Measured properties

Researchers measured Al (commercial-purity 1060, annealed) and found that its bulk modulus is 72 GPa.